Measured properties

ZrO2 (ceramic, pressureless sintered with 3 wt% Y2O3) | lab-measured | Young's modulus 206 GPa
MoS2 (monolayer, exfoliated single layer, approximate) | lab-measured | Young's modulus 270 GPa
K2Si2O5 (amorphous) | lab-measured | Young's modulus 48.9 GPa
Fe77Ga3P9.5C4B4Si2.5 (amorphous) | lab-measured | Young's modulus 182 GPa
TiN0.8 (film, approximate composition, 5 um magnetron-sputtered coating on steel, 298 K) | lab-measured | Young's modulus 408 GPa
GaAs ((111) face, in the plane of a (111) wafer) | lab-measured | Young's modulus 121 GPa
Ca3Co4O9 (polycrystal, plasma-activated sintered) | lab-measured | Young's modulus 87 GPa
Pd (annealed) | lab-measured | Young's modulus 125 GPa